{"formula": "H3PO3 (orthorhombic)", "source": "experimental", "melting point [K]": 347}
{"formula": "Cu (approximate)", "source": "experimental", "melting point [K]": 1357}
{"formula": "NaHg2", "source": "experimental", "melting point [K]": 626.2}
{"formula": "ZnIn2Se4 (I-4, melting or solidus temperature)", "source": "experimental", "melting point [K]": 1250}
{"formula": "CoCrFeNi (fcc, as-cast)", "source": "experimental", "melting point [K]": 1690}
{"formula": "CuInSe2 (chalcopyrite)", "source": "experimental", "melting point [K]": 1260}
{"formula": "FeCl3", "source": "experimental", "melting point [K]": 577.15}
{"formula": "MoS2 (under S2 pressure of 1013.25 hPa)", "source": "experimental", "melting point [K]": 2023}
{"formula": "NH4NO3 (I, cubic)", "source": "experimental", "melting point [K]": 441}
{"formula": "N2 (solid, approximate value)", "source": "experimental", "melting point [K]": 63.3}
{"formula": "BaCs4(PO3)6 (congruent)", "source": "experimental", "melting point [K]": 963}
{"formula": "ZnO (P63mc, wurtzite)", "source": "experimental", "melting point [K]": 2300}
{"formula": "ZnF2", "source": "experimental", "melting point [K]": 1148}
{"formula": "Cu3Pt", "source": "experimental", "melting point [K]": 1553}
{"formula": "MoF6", "source": "experimental", "melting point [K]": 291}
{"formula": "GdF3", "source": "experimental", "melting point [K]": 1515}